Laboratory data

Ti0.9258Mo0.0742 (bcc, from heat capacity at 1.1-4.3 K, calorimetric) by measurement -> Debye temperature 337 K
KAl(SeO4)2(H2O)12 (counted per ion, not per atom, elastic) by measurement -> Debye temperature 130 K